Reported measurements

Researchers measured PrMnSi2 (Cmcm, TbFeSi2 type) and found that its Curie-Weiss temperature is 450 K.
Researchers measured Co0.503Mg0.497Al2O4 (Fd-3m, spinel, sintered at 1100 C, quenched from 700 C) and found that its Curie-Weiss temperature is -32 K.
Researchers measured Al70Pd20Mn10 (quasicrystalline, annealed, fit above 250 K) and found that its Curie-Weiss temperature is 198 K.
Researchers measured HoB4 (P4/mbm, UB4 type) and found that its Curie-Weiss temperature is -14 K.
Researchers measured CeInCu2 and found that its Curie-Weiss temperature is -20 K.
When ZnCr2S4 is measured, the Curie-Weiss temperature is 10 K.
Researchers measured Ni0.9111Cu0.0379Si0.0510 (fcc, modified Curie-Weiss fit with Pauli term) and found that its Curie-Weiss temperature is 365 K.
When NpC is measured, the Curie-Weiss temperature is 225 K.
When La5Re3CoO16 (pillared perovskite) is measured, the Curie-Weiss temperature is -71 K.
When Fe is measured, the Curie-Weiss temperature is 1100 K.
Researchers measured GdB4 and found that its Curie-Weiss temperature is -50 K.
Researchers measured Sc2CoIr5B2 and found that its Curie-Weiss temperature is 146 K.
When YbAlB4 (β, low-temperature Curie-Weiss fit, 6-15 K, 0.1 T, along c) is measured, the Curie-Weiss temperature is -25 K.
When TlMnF3 (Pm-3m, cubic perovskite) is measured, the Curie-Weiss temperature is -138 K.
Researchers measured Cu0.9872Mn0.0128 (annealed, quenched-melt ingot) and found that its Curie-Weiss temperature is 9.4 K.
When KO3 (KO3 type, Curie-Weiss above 50 K) is measured, the Curie-Weiss temperature is -34 K.
Researchers measured Yb0.89Fe4Sb12 (filled skutterudite) and found that its Curie-Weiss temperature is 32 K.
Researchers measured Ce0.4Nd0.6Al2 and found that its Curie-Weiss temperature is 23 K.
When Pb0.989Gd0.011Te is measured, the Curie-Weiss temperature is -0.4 K.
When Mn2GeO4 (Pnma, powder, α, olivine, Curie-Weiss fit above 60 K) is measured, the Curie-Weiss temperature is -162 K.
When YbPd2Si2 is measured, the Curie-Weiss temperature is -38 K.
Researchers measured Ni50Mn25Ga19Fe6 (heat-treated fibre, at 200 Oe) and found that its Curie-Weiss temperature is 392 K.
Researchers measured Tb2PdSi3 and found that its Curie-Weiss temperature is 28 K.
When HoRhIn5 (along [001]) is measured, the Curie-Weiss temperature is 4.2 K.
Researchers measured K2Cu(SO4)2(H2O)6 (powder, Curie-Weiss fit down to 0.3 K) and found that its Curie-Weiss temperature is 0.052 K.
Researchers measured MnSO4 and found that its Curie-Weiss temperature is -19 K.
Researchers measured CsMg0.99Co0.01Cl3 (fit below 25 K, in the basal plane) and found that its Curie-Weiss temperature is 0 K.
When GdCu (Pm-3m, CsCl type) is measured, the Curie-Weiss temperature is -26 K.
When K4U(NCS)8 (95 to 286 K) is measured, the Curie-Weiss temperature is -119 K.
Researchers measured FeS (Curie-Weiss fit at high temperature, nominally stoichiometric) and found that its Curie-Weiss temperature is -875 K.
Researchers measured Np2C3 (I-43d, Pu2C3 type) and found that its Curie-Weiss temperature is 114 K.
Researchers measured MnTe (hexagonal layer magnetic ion lattice) and found that its Curie-Weiss temperature is -690 K.